Laboratory data

formula	hyperfine field (measured) [T]
BaFe12O19 (P63/mmc, M structure (magnetoplumbite), tetrahedral site, 2 ions, spin down, for Fe, 300 K)	48.5
Fe2O3 (R-3c, powder, haematite, non-milled sample, weakly ferromagnetic state, for Fe, 298 K)	51.5
FeOOH (goethite, saturation field, unsubstituted, for Fe, 4.2 K)	50.6
Li0.5Cr1.25Fe1.25O4 (ceramic, spinel, tetrahedral A site, for Fe, 77 K)	48.5
Fe2.91Sn0.09O4 (powder, spinel, tetrahedral A site, 55 nm particles, for Fe, 78 K)	52.4
Fe2O3 (α, for Fe, 77 K)	52.7
Fe65Si35 (amorphous, mean over Fe sites, for Fe, 0 K)	15.8
Fe (dilute Xe-131m impurity implanted in Fe, high-field substitutional site, two-component fit, for Xe)	151
Fe3O4 (magnetite, sextet with isomer shift 0.47 mm/s, for Fe, 77 K)	52.2
Fe2O3 (R-3c, hematite, natural iron ore, for Fe, 80 K)	54
Ni0.9Zn0.1Fe2O4 (spinel, octahedral B site, for Fe)	54
Fe (Fm-3m, γ (fcc), coherent precipitates in Cu matrix, approximate value, for Fe)	2
SrFe11O19 (P63/mmc, powder, magnetoplumbite, 4f2 site, nominal Fe-deficient composition, for Fe, 298 K)	51.6
Co (for Co)	22
Er3Fe5O12 (garnet, octahedral a site, for Fe, 295 K)	48.9
Fe82Zr2B16 (amorphous, mean of distribution, metallic glass, for Fe, 298 K)	24
Pr2Fe14B (16k2 site, for Fe, 298 K)	30.2
Fe3O4 (powder, magnetite, B site, mean of two sextets; magnetite crystallised in quenched CaO-SiO2-iron oxide slag, 4 cm depth, for Fe, 298 K)	45.8
Fe2O3 (R-3c, powder, hematite, in milled and annealed mixture with perovskite, for Fe, 298 K)	51
KFe3(OH)6(SO4)2 (jarosite, for Fe, 4.2 K)	47
BaFe12O19 (powder, hexaferrite, 2b site, for Fe, 300 K)	40.5
Fe0.35V2O5 (C2/m, powder, θ, component 1, relaxation model fit, for Fe, 4.2 K)	45
FeB (powder, FeB component in ball-milled Fe-Pt-B powder, for Fe, 298 K)	10.1
FeO(OH) (feroxyhite, first of two sextets, for Fe, 4.2 K)	52
NpCu4Al8 (effective field from slow paramagnetic relaxation, lowest temperatures, no magnetic order, for Np)	330
SmCo2Fe2B (6i site, for Fe, 298 K)	16.65
SrFeO3 (perovskite, for Fe, 4.2 K)	33.1
Y2Co14B (4e site, for Co, 4.2 K)	9.85
Fe2.75Cr0.25Al0.5Si0.5 (Fe with 7 Fe nearest neighbours (disorder component), for Fe, 298 K)	24.35
Fe0.83Si0.17 (Fe with 4 Si nearest neighbours, for Fe)	19.37
Fe0.8Cu0.2 (powder, bcc, average over field distribution, ball-milled nanocrystalline solid solution, for Fe, 78 K)	31.87
Fe2(PO4)O (α, Fe(II) site, for Fe, 100 K)	22.8